Values from experiment

Q: What linear thermal expansion coefficient has been measured for Pt (190.9 K)?
A: 8.16 10⁻⁶/K.

Q: What linear thermal expansion coefficient has been measured for InSb (473 K)?
A: 5.4 10⁻⁶/K.